[experimental] K3Rh(NO2)6 (J2_1 or related): unit cell = a = 10.63 Å
[experimental] SmMg3Zn6 (hexagonal): unit cell = a = 14.62 Å, c = 8.78 Å
[experimental] Fe14BY2H4.5 (tetragonal): unit cell = a = 8.774 Å, c = 12.168 Å
[experimental] BaCrO3 (P63/mmc, 14H): unit cell = a = 5.652 Å, c = 32.515 Å
[experimental] SiC (P63mc, 4H): unit cell = a = 3.074 Å, c = 10.061 Å
[experimental] Ga2Te3 (orthorhombic ordered superstructure, prepared at 450 °C, sample mixed with Te): unit cell = a = 4.17 Å, b = 23.6 Å, c = 12.5 Å
[experimental] GaPt3 (P4/mbm, powder, GaPt3 type, low-temperature): unit cell = a = 5.472 Å, c = 7.886 Å
[experimental] KFeSi2O6 (leucite, tetragonal): unit cell = a = 13.205 Å, c = 13.97 Å